Reported measurements

Task: give the experimental result for NpSb (linear region above magnetic ordering).
Answer: linear thermal expansion coefficient 17 10⁻⁶/K

Q: What linear thermal expansion coefficient has been measured for LiYF4 (I41/a, scheelite, along a)?
A: 13 10⁻⁶/K.

Q: What linear thermal expansion coefficient has been measured for La1.5Pr0.5Ni0.2Cu0.75Al0.05O4 (ceramic, oxygen content 4+delta, 303 to 1273 K)?
A: 13.7 10⁻⁶/K.

Task: give the experimental result for Zr3Si2 (approximate value, 473 to 1273 K).
Answer: linear thermal expansion coefficient 9 10⁻⁶/K

Task: give the experimental result for W (Im-3m, bcc, 1300 K).
Answer: linear thermal expansion coefficient 5.2 10⁻⁶/K

Q: What linear thermal expansion coefficient has been measured for Al2O3 (ceramic, 99% alumina, 3.85 g/cm3)?
A: 7.4 10⁻⁶/K.

Task: give the experimental result for MgAl2O4 (spinel, mean value).
Answer: linear thermal expansion coefficient 9 10⁻⁶/K

Q: What linear thermal expansion coefficient has been measured for CrSi2 (in the basal plane, 293 to 873 K)?
A: 9.2 10⁻⁶/K.

Q: What linear thermal expansion coefficient has been measured for GaP (F-43m, zinc blende)?
A: 4.65 10⁻⁶/K.

Q: What linear thermal expansion coefficient has been measured for ZrMo2O8 (cubic γ, 250 to 502 K)?
A: -5 10⁻⁶/K.

Q: What linear thermal expansion coefficient has been measured for Y2O3 (2073 K)?
A: 9.3 10⁻⁶/K.

Q: What linear thermal expansion coefficient has been measured for Al2O3 (ceramic, α, alumina substrate ceramic)?
A: 7.2 10⁻⁶/K.

Task: give the experimental result for BeO (ceramic).
Answer: linear thermal expansion coefficient 8.5 10⁻⁶/K

Task: give the experimental result for CaMn0.9Nb0.1O3 (Pnma, powder, orthorhombic perovskite, in air, average from cube root of cell volume, may include chemical expansion, 298 to 1173 K).
Answer: linear thermal expansion coefficient 13.8 10⁻⁶/K

Q: What linear thermal expansion coefficient has been measured for Al2O3 (R-3c, sapphire, in the basal plane, 300 to 1350 K)?
A: 7 10⁻⁶/K.

Q: What linear thermal expansion coefficient has been measured for RuO2 (polycrystal, 293 K)?
A: 3.6 10⁻⁶/K.